Laboratory data

Q: What reflectance has been measured for Pb5Sn3Sb2S14 (P-1, at 640 nm, franckeite, R1, lower of two polarisations)?
A: 33.9 %.

Q: What reflectance has been measured for Te (P3121, at 620 nm, trigonal, in the basal plane)?
A: 58.3 %.